Values from experiment

Experiments find that Mn (P4132, β) has a unit cell of a = 6.314 Å.
Experiment gives RhF5 (monoclinic) a unit cell of a = 12.28 Å, b = 9.95 Å, c = 5.48 Å.
Experiment gives Pd2In3 (P-3m1, D5_13) a unit cell of a = 4.52 Å, c = 5.49 Å.
Experiments find that Cr3C2 (D5_10) has a unit cell of a = 11.47 Å, b = 5.54 Å, c = 2.83 Å.
Experiment gives Na2CO3 (P63/mmc, α, 773 K) a unit cell of c = 6.62 Å.
Experiments find that YBa2Cu2.94Zn0.06O6.83 (orthorhombic 1-2-3) has a unit cell of a = 3.819 Å, b = 3.89 Å, c = 11.67 Å.
Experiment gives ZnNMn3 (cubic, 298 K) a unit cell of a = 3.9 Å.
Experiment gives Zr5Ge4 (P41212, Zr5Si4 type) a unit cell of a = 7.24 Å, c = 13.16 Å.
Experiments find that GdS2 (tetragonal) has a unit cell of a = 7.85 Å, c = 7.96 Å.
Experiment gives Ni(NH3)6I2 (J1_1 (K2PtCl6 type)) a unit cell of a = 10.9 Å.
Experiment gives La0.4Gd0.6TiO3 (powder, orthorhombic Pbnm, 298 K) a unit cell of a = 5.497 Å, b = 5.656 Å, c = 7.789 Å.
Experiments find that NdAsSe (NdAsSe type) has a unit cell of a = 4.036 Å, b = 4.036 Å, c = 17.645 Å.
Experiment gives PrP (face-centred cubic) a unit cell of a = 5.872 Å.
Experiments find that Ag7SiS5I (cubic) has a unit cell of a = 10.72 Å.
Experiment gives Sr2RuO4 (I4/mmm, K2NiF4 type, 295 K) a unit cell of a = 3.871 Å, c = 12.74 Å.
Experiments find that Ag0.93Cu1.07S (form II (hexagonal), 373 K) has a unit cell of a = 4.138 Å, c = 7.105 Å.
Experiment gives NdBa2NbO6 (Fm-3m) a unit cell of a = 8.516 Å.
Experiment gives VN (Fm-3m, B1) a unit cell of a = 4.137 Å.
Experiment gives Si (Fd-3m, diamond, 298 K) a unit cell of a = 5.429 Å.
Experiment gives VRh3 (Pm-3m, γ′, Cu3Au type) a unit cell of a = 3.784 Å.
Experiments find that PbZr0.6Ti0.4O3 (film, pseudo-cubic perovskite, pseudo-cubic cell, sol-gel film on (110) sapphire) has a unit cell of a = 4.081 Å.
Experiment gives ScBr3 (R-3, FeCl3 type) a unit cell of a = 6.643 Å, c = 18.765 Å.
Experiment gives Al2SiO5 (andalusite, 298 K) a unit cell of a = 7.798 Å.
Experiment gives Fe3Al (A2, referred to the A2 (bcc) cell, 224.15 K) a unit cell of a = 2.893 Å.